Experimental results

As measured, TiBr2 (for Ti, 90 to 300 K) is found to have an effective paramagnetic moment of 2.8 μB.